Measured properties

Fe (bcc, 298 K) | experimental | Young's modulus 200 GPa
Mg (annealed, 298 K) | experimental | Young's modulus 44.8 GPa
HfNbTiVZr (Im-3m, bcc, nearly single-phase bcc alloy) | experimental | Young's modulus 128 GPa
Al2O3 (ceramic, about 90% dense) | experimental | Young's modulus 372 GPa
Al2O3 (whisker, along its axis) | experimental | Young's modulus 428 GPa
Fe38Ni39P14B6Al3 (amorphous) | experimental | Young's modulus 127 GPa
Ge (computed from single-crystal stiffnesses, along [100]) | experimental | Young's modulus 103.7 GPa
Ni | experimental | Young's modulus 186 GPa
Al2O3 (polycrystal, α, polycrystalline fibre, tensile) | experimental | Young's modulus 383 GPa
Ti (99.8-99.9% pure) | experimental | Young's modulus 106 GPa
CoO (polycrystal, 298 K) | experimental | Young's modulus 191 GPa
MoS2 (few-layer sheets, in the basal plane) | experimental | Young's modulus 330 GPa
Al2O3 (ceramic, sintered alumina) | experimental | Young's modulus 390 GPa
U (polycrystal, alpha, alpha rolled at 630 C, 298 K) | experimental | Young's modulus 192 GPa
Cu (80 K) | experimental | Young's modulus 137.5 GPa
TiC (Fm-3m, NaCl type) | experimental | Young's modulus 400 GPa
ZrCoSb (polycrystal, half-Heusler, spark plasma sintered) | experimental | Young's modulus 207 GPa
BN (ceramic, α, hot-pressed, parallel to pressing direction, 298 K) | experimental | Young's modulus 84.83 GPa
Al2O3 (R-3c, sapphire, whiskers, along whisker axis) | experimental | Young's modulus 410 GPa
SiO2 (amorphous, commercial fused silica, 99.5% SiO2) | experimental | Young's modulus 70 GPa
Ti0.9064Cr0.0936 (polycrystal, β (bcc), VRH average of measured single-crystal constants) | experimental | Young's modulus 84.5 GPa
Cu ((100) face, in-plane modulus, from elastic compliances, along [100]) | experimental | Young's modulus 66.6 GPa
Cu (whisker) | experimental | Young's modulus 124.1 GPa
SiC (ceramic) | experimental | Young's modulus 434 GPa
MgO (ceramic, 98% dense) | experimental | Young's modulus 282 GPa
Ta (bcc) | experimental | Young's modulus 180 GPa
Cs (bcc) | experimental | Young's modulus 1.75 GPa
Zr | experimental | Young's modulus 95.844 GPa
GaSb (F-43m, zincblende, isotropic polycrystal average) | experimental | Young's modulus 88 GPa
Mo | experimental | Young's modulus 329.3 GPa
Ni49Fe29P14B6Si2 (amorphous) | experimental | Young's modulus 129 GPa
Ta2Be17 (polycrystal, pressed, 97.3% dense, 1533 K) | experimental | Young's modulus 179.46 GPa